For NdS, the bandgap is zero.

NbS3 (P21/m) (E_g = 0.38 eV) is a narrow-gap material.

Another example is CdS (wurtzite), with a bandgap of 2.42 eV.

KSb5S8 is known to have a bandgap of 1.82 eV.